Experiment gives MgSO4(H2O) (at 589 nm, kieserite, monoclinic, single value for biaxial mineral) a refractive index of 1.533.
Experiment gives MgSiO3 (at 589 nm, enstatite, single value for birefringent crystal) a refractive index of 1.65.